Values from experiment

composition, source, density [g/cm³]
SiC (4H), measured, 3.2
Ag (298 K), measured, 10.51
SrF2 (220 K), measured, 4.295
"Al(OH)3 (doyleite, calculated from X-ray cell)", measured, 2.482
"Zr0.85Y0.3O2.15 (Fm-3m, cubic zirconia, ZrO2 with 15 mol% Y2O3)", measured, 5.6
"H2O (ice VIII, 110 K)", measured, 1.5
"Na2ZnGe2Se6 (tetragonal, calculated from X-ray cell)", measured, 4.303
"AgCl (Fm-3m, chlorargyrite)", measured, 5.6
"ZrO2 (P21/c, baddeleyite, 298 K)", measured, 5.826
K2S2, measured, 1.95
"H2Mn5(PO4)4(H2O)4 (hureaulite, natural mineral, red crystals, specific gravity)", measured, 3.198
"Na4MgV10O28(H2O)24 (P-1, huemulite, calculated from unit cell)", measured, 2.4
Ni (from specific gravity), measured, 8.89
B6As (300 K), measured, 3.583
LuSI (hexagonal), measured, 5.7
Ag16Ge3Te11, measured, 7.34
MnO2, measured, 5.02
Pb11Sb8S23 (yenerite), measured, 6.05
Au (at 273 or 293 K), measured, 19.3
"AlC4B40 (R-3m, directly measured, approximate composition)", measured, 2.52
"K (rounded value, 298 K)", measured, 0.86
CaMgSi2O6 (diopside), measured, 3.2
CaSi2, measured, 2.41
"Na3Mg(CO3)2Cl (northupite, calculated from unit cell)", measured, 2.4
"Sr2(BN2)Cl (orthorhombic, X-ray density)", measured, 3.48
Cu2GeTe3 (300 K), measured, 5.95
Gd3Ga5O12 (garnet), measured, 7
"HgS (F-43m, metacinnabar, specific gravity)", measured, 7.65
"Pb5(AsO4)3Cl (P21/c, mimetite, monoclinic, calculated from X-ray cell)", measured, 7.28
"Ta2Si (tetragonal, theoretical density)", measured, 13.54
CuGaS2 (gallite), measured, 4.2
"Ca1.01Fe5.36Mg0.71Mn0.01Si1.96P1.98O16 (R-3m, harrisonite)", measured, 4.02